As measured, CeOBr (P4/nmm, PbFCl type, for Ce-O) is found to have a bond length of 2.406 Å.